Energy gap
- AgGaS2: 2.7 eV
- BaGa2GeS6: 3.26 eV